Laboratory data

compound & method & hyperfine field [T] \\
\hline
CoFe2O4 (Fd-3m, spinel, B site average, at 0 K, for Fe, 0 K) & experiment & 54.1 \\
DyCo2.5Fe1.5B (6i2 site, for Fe, 85 K) & experiment & 16.83 \\
FeCr2S4 (Fd-3m, spinel, tetrahedral A site, for Fe, 77 K) & experiment & 20.6 \\
Fe1.875Cr0.125O3 (α (haematite), sextet, for Fe, 300 K) & experiment & 52 \\